Laboratory data

- Si3N4 (ceramic, sintered, typical value): linear thermal expansion coefficient (measured) 3.1 10⁻⁶/K
- Be3Al2Si6O18 (beryl, along c): linear thermal expansion coefficient (measured) -1.1 10⁻⁶/K
- MnAl2O4 (spinel, 1073 K): linear thermal expansion coefficient (measured) 7.9 10⁻⁶/K
- LiBr (200 to 300 K): linear thermal expansion coefficient (measured) 46.6 10⁻⁶/K
- Al2TiO5 (average): linear thermal expansion coefficient (measured) 9.7 10⁻⁶/K
- FeTe2 (along b, 600 K): linear thermal expansion coefficient (measured) 58 10⁻⁶/K
- TiB2 (P6/mmm): linear thermal expansion coefficient (measured) 6.6 10⁻⁶/K
- CaSO4(H2O)2 (gypsum, along a, 310 K): linear thermal expansion coefficient (measured) 1.6 10⁻⁶/K
- Al2O3 (ceramic, 293 to 1873 K): linear thermal expansion coefficient (measured) 9.5 10⁻⁶/K
- SiC (6H, in the basal plane): linear thermal expansion coefficient (measured) 4.2 10⁻⁶/K
- Cr (293 to 973 K): linear thermal expansion coefficient (measured) 9.4 10⁻⁶/K
- NaI (Fm-3m, NaCl structure, 200 K): linear thermal expansion coefficient (measured) 41.9 10⁻⁶/K